composition, source, formation enthalpy [kJ/mol]
"Na2SO3 (hexagonal, 298 K)", measured, -1095
"Na11Hg52 (stoichiometry originally assigned as NaHg4, 298 K)", measured, -1050
"In2Te3 (ZnS type, 298 K)", measured, -199
TlI (298 K), measured, -123.9
ZnSe (298 K), measured, -163.2
Fe2O3, measured, -819.2
"TiC (Fm-3m, NaCl type)", measured, -184.2
"CoF2 (P42/mnm, rutile, 298 K)", measured, -665
"TiN (Fm-3m, B1, 298.15 K)", measured, -337.9
"Tb2O3 (Ia-3, C-type (bcc), 298.15 K)", measured, -1827
"CsNO2 (cubic, 298 K)", measured, -369.4
UO2.33 (298 K), measured, -1142.4